EuCl3 (hexagonal, 298 K) was studied experimentally, and its formation enthalpy equals -936.5 kJ/mol.